{"formula": "CdSe (P63mc, wurtzite, conduction minimum at Gamma)", "source": "measured", "band gap [eV]": 1.73}
{"formula": "Te (direct, 0 K)", "source": "measured", "band gap [eV]": 0.33}
{"formula": "CsF (Fm-3m, NaCl structure)", "source": "measured", "band gap [eV]": 9.8}
{"formula": "NaTaO3 (powder, perovskite, solid-state synthesis at 850 °C)", "source": "measured", "band gap [eV]": 4.0}
{"formula": "Al0.2Ga0.8Sb (film, at direct-indirect crossover, composition approximate)", "source": "measured", "band gap [eV]": 0.98}
{"formula": "AlSb (F-43m, sphalerite, indirect, 300 K)", "source": "measured", "band gap [eV]": 1.58}
{"formula": "CdIn2Se4 (P-42m, α, indirect, optical absorption)", "source": "measured", "band gap [eV]": 1.48}
{"formula": "BiSbTeSe2 (approximate, bulk gap of topological insulator)", "source": "measured", "band gap [eV]": 0.3}
{"formula": "Al0.36Ga0.64As (approximate value)", "source": "measured", "band gap [eV]": 1.93}
{"formula": "GaAs0.6P0.4 (F-43m, composition approximate)", "source": "measured", "band gap [eV]": 1.91}
{"formula": "CdIn2S4 (indirect, photovoltaic effect, 300 K)", "source": "measured", "band gap [eV]": 2.11}
{"formula": "SnS2 (P-3m1, hexagonal, 300 K)", "source": "measured", "band gap [eV]": 2.22}
{"formula": "GaP (ultrathin 2D crystal, from PL peak at 547 nm, photoluminescence)", "source": "measured", "band gap [eV]": 2.26}
{"formula": "HgI2 (Cmc21, β)", "source": "measured", "band gap [eV]": 2.39}
{"formula": "CdTe (F-43m, zincblende, direct, approximate)", "source": "measured", "band gap [eV]": 1.5}
{"formula": "GaAs (cubic, direct, 300 K)", "source": "measured", "band gap [eV]": 1.43}